Values from experiment

compound, source, refractive index
"Ca2B6O9(OH)4(H2O)5 (at 589 nm, meyerhofferite, triclinic crystal)", experimental, 1.535
"KMgCl3(H2O)6 (at 589 nm, carnallite, single listed value)", experimental, 1.48
"Ca2Mn7Si10O28(OH)2(H2O)5 (P-1, at 589 nm, inesite, least principal value)", experimental, 1.6178
GaN (at 700 nm), experimental, 2.37
"Ca2BAsO4(OH)4 (at 589 nm, cahnite)", experimental, 1.662
Ca2Nb2O7 (middle principal value), experimental, 2.16
"MnSO4(H2O) (at 589 nm, middle principal value)", experimental, 1.595
"SiO2 (amorphous, at 550 nm, fused silica, Corning 7940)", experimental, 1.46
PbF2, experimental, 1.78
"Cu2(SO4)O (at 589 nm, dolerophanite, greatest principal value)", experimental, 1.88
"Cu2(OH)(AsO4) (at 589 nm, olivenite, least principal value)", experimental, 1.772
"Ca2SiO4 (γ, clinker mineral, least principal value)", experimental, 1.641
"(PbMg0.3333Nb0.6667O3)0.62(PbTiO3)0.38 (at 633 nm, tetragonal, along c, 294 K)", experimental, 2.599
"AlPO4 (at 1000 nm, berlinite, in the basal plane)", experimental, 1.5161
"FeO (at 589 nm, cubic, 298 K)", experimental, 2.32
"Ca3Al2SiO8 (at 589 nm, least principal value)", experimental, 1.675